By experiment, one obtains for PdPAs a band gap of 0.5 eV. Measurements on SnTe (Fm-3m, NaCl type) yield a band gap of 0.3 eV. Measurements on GaN (298 K) yield a band gap of 3.2 eV. Measurements on ZnO (direct, 300 K) yield a band gap of 3.4 eV. Measurements on NaSn3Pb15SbTe20 (polycrystal, cubic) yield a band gap of 0.2 eV. By experiment, one obtains for CdTe (direct, 298 K) a band gap of 1.4 eV. By experiment, one obtains for InP (F-43m, zincblende, 0 K) a band gap of 1.4 eV. Measurements on Bi0.78Sb0.22 (thermal gap, from low-temperature resistance, resistance vs temperature) yield a band gap of 0.004 eV.